Laboratory data

Cu2ZnGeS4 (orthorhombic) by measurement -> band gap 2.0 eV
SrSm2S4 (cubic) by measurement -> band gap 2.32 eV
Cu2CdGeSe4 (Pmn21, wurtz-stannite, direct, 300 K) by measurement -> band gap 1.2 eV
Be0.68Zn0.32O (wurtzite) by measurement -> band gap 5.45 eV
As2O3 (monoclinic) by measurement -> band gap 4.0 eV
GaP (indirect, valence band to X valley, photocurrent spectroscopy, 300 K) by measurement -> band gap 2.26 eV
GaAs (semi-insulating) by measurement -> band gap 1.4 eV
GaN (direct) by measurement -> band gap 3.44 eV
Bi2Te3 (ARPES) by measurement -> band gap 0.17 eV
GaAs (bulk undoped-superlattice reference gap, 4.2 K) by measurement -> band gap 1.52 eV
CrSi2 (film, hexagonal, thermal gap, epitaxial layer on Si(111), Hall carrier concentration) by measurement -> band gap 0.42 eV
BN (F-43m, β, indirect) by measurement -> band gap 6.27 eV
Ag2S (α, approximate) by measurement -> band gap 1.0 eV
CsI (Pm-3m, B2 (CsCl type), at zero pressure) by measurement -> band gap 6.4 eV
InAs (0 K value from Varshni fit to temperature dependence, 0 K) by measurement -> band gap 0.42 eV
NaTaO3 (perovskite) by measurement -> band gap 4.0 eV
AlSb (F-43m, zincblende, indirect, 298 K) by measurement -> band gap 1.61 eV
Si (Fd-3m, diamond, conduction minimum at X) by measurement -> band gap 1.11 eV
SiC (P63mc, 2H, excitonic gap, exciton binding energy not added, 2 K) by measurement -> band gap 3.33 eV
GaSb (F-43m, zinc blende) by measurement -> band gap 0.81 eV
LiInSe2 by measurement -> band gap 2.85 eV
SnS (film, orthorhombic, indirect, chemical bath deposited at 35 °C) by measurement -> band gap 1.12 eV
KTaO3 (perovskite, indirect) by measurement -> band gap 3.5 eV
Na2Ga2SnS6 (β, monoclinic) by measurement -> band gap 2.2 eV